Reported measurements

- SiC (ceramic, alpha, hot-pressed, 298 K): linear thermal expansion coefficient (experimental) 2.4 10⁻⁶/K
- MgCO3 (magnesite, along c, 298 K): linear thermal expansion coefficient (experimental) 20.6 10⁻⁶/K